Values from experiment

- Nd2CoB3 (trigonal, 298 K): unit cell (experimental) a = 5.42 Å, c = 24.31 Å
- WB (tetragonal): unit cell (experimental) a = 3.11 Å, c = 16.92 Å
- Li (β (fcc), 77 K): unit cell (experimental) a = 4.41 Å
- Sc(OH)3 (Im-3, γ): unit cell (experimental) a = 7.9 Å
- Ca2Al1.5Fe1.5(SiO4)3OH (epidote, 298 K): unit cell (experimental) a = 8.89 Å, b = 5.63 Å, c = 10.19 Å
- Na3TbF7 (I4/mmm, tetragonal): unit cell (experimental) a = 5.39 Å, c = 10.74 Å
- (H3O)Fe3(SO4)2(OH)6 (hydronium jarosite, synthetic): unit cell (experimental) a = 7.36 Å
- Xe (cF4, 4.2 K): unit cell (experimental) a = 6.13 Å
- Ni5P4 (P63mc, Ni5P4 type): unit cell (experimental) c = 11.01 Å
- Au0.675Cd0.325 (Fm-3m, A1 (fcc), solid solubility limit): unit cell (experimental) a = 4.13 Å
- Cu2SiS3 (low-temperature form, 298 K): unit cell (experimental) a = 5.29 Å, c = 10.16 Å
- TlBa2CuO5 (P4/mmm): unit cell (experimental) a = 3.85 Å, c = 9.6 Å